Measurements on NaF (at 207 nm, at photon energy 6 eV) yield a refractive index of 1.37.

Measurements on CrF3 (at 589 nm, greatest principal value) yield a refractive index of 1.582.

By experiment, one obtains for (NH4)0.07K0.93H2PO4 (film, at 589.3 nm, epitaxial single-crystal film on (100) KDP, along c) a refractive index of 1.4695.

By experiment, one obtains for Na2H2P2O7 (at 589 nm, greatest principal value) a refractive index of 1.517.

Measurements on (NH4)2H2P2O7 (P21/c, at 589 nm, γ, monoclinic, least principal value) yield a refractive index of 1.505.

By experiment, one obtains for PbMoO4 (at 589 nm, wulfenite, greatest principal value) a refractive index of 2.402.

Measurements on S (at 589 nm, α, rhombic, least principal value, 298 K) yield a refractive index of 1.957.

Measurements on KNbO3 (at 514 nm, perovskite, in the basal plane, 298 K) yield a refractive index of 2.33.

By experiment, one obtains for K2Na6Be4Si14O36(H2O)9 (at 589 nm, lovdarite, least principal value) a refractive index of 1.513.

By experiment, one obtains for CsNO3 (P31m, at 589 nm, trigonal, in the basal plane) a refractive index of 1.554.

By experiment, one obtains for GaP (at 77800 nm) a refractive index of 3.383.

Measurements on MgF2 (film, at 633 nm) yield a refractive index of 1.388.